As measured, BaCdVF7 (BaMnGaF7 type) is found to have a monoclinic angle β of 91.5 °. As measured, KCa3Al2(SiO4)(Si2O7)(PO4) (levantite) is found to have a monoclinic angle β of 107.24 °. As measured, Ge6Pt4Y3 is found to have a monoclinic angle β of 99.45 °. As measured, Ba0.99Eu0.01Sc2Si3O10 (powder, BaGd2Si3O10 type, 295 K) is found to have a monoclinic angle β of 107.04 °.